As measured, SiO2 (amorphous, film, thermally grown film, Na+ drift, trapping excluded, for Na, 310 to 450 K) is found to have an activation energy of diffusion of 0.66 eV.
Fe (bcc, dilute limit, for H) was studied experimentally, and its activation energy of diffusion equals 0.04 eV.